Experimental results

In the laboratory, Ce (Fm-3m, γ (fcc), to collapsed fcc alpha' phase, approximate, 298 K) shows a transition pressure of 8 kbar.
In the laboratory, CdTe (to NaCl (B1) structure) shows a transition pressure of 36 kbar.
In the laboratory, Ce (Fm-3m, α (fcc), to body-centred monoclinic α''-Ce) shows a transition pressure of 50 kbar.
According to lab measurements, InSb (F-43m, (110) face, zincblende, to metallic high-pressure form, on loading under non-hydrostatic uniaxial stress normal to the face (vertical stress component)) has a transition pressure of 18 kbar.
In the laboratory, Ge (to metallic beta-Sn structure (I4_1/amd), 300 K) shows a transition pressure of 109 kbar.
In the laboratory, Y2O3 (Ia-3, cubic C-type (bixbyite), to monoclinic B-type, approximate, 1273 K) shows a transition pressure of 25 kbar.
In the laboratory, K2Hg(CN)4 (I, to phase II, trigonally distorted spinel (Rb2Hg(CN)4 type)) shows a transition pressure of 1.5 kbar.
In the laboratory, Hg (γ, orthorhombic, to hcp δ, 298 K) shows a transition pressure of 370 kbar.